Values from experiment

## LiNH2 (given as specific gravity)
Measured results
density: 1.18 g/cm³

## Mg(OH)2 (P-3m1, brucite)
Measured results
density: 2.3 g/cm³

## PtS
Measured results
density: 10.1 g/cm³

## Se (amorphous, red amorphous, 293 K)
Measured results
density: 4.26 g/cm³

## (UO2(OH)2)8(Pb(OH)2)2 (fourmarierite)
Measured results
density: 6.05 g/cm³

## YP
Measured results
density: 4.388 g/cm³

## Pb3O4
Measured results
density: 8.92 g/cm³

## Cu (polycrystal, annealed, oxygen-free high-conductivity copper)
Measured results
density: 8.94 g/cm³